Values from experiment

| compound | activation energy of diffusion [kcal/mol], experimental |
|---|---|
| Ni (polycrystal, for C, 773 to 1073 K) | 33 |
| Tl (β, for Tl, 503 to 548 K) | 20 |